Experimental results

By experiment, one obtains for GaN (film, 60 um thick HVPE layer on Al2O3, before irradiation, Hall, 298 K) an electron mobility of 950 cm²/(V s).

By experiment, one obtains for SiC (4H, donor density 1e16 cm-3, in the basal plane, 300 K) an electron mobility of 800 cm²/(V s).

Measurements on SiC (P63mc, 4H, doping 1e16 cm-3, along c, 298 K) yield an electron mobility of 880 cm²/(V s).

Measurements on CdTe (film, 6e+15 carriers per cm³, In-doped, photoassisted MBE epilayer, Hall, 300 K) yield an electron mobility of 225 cm²/(V s).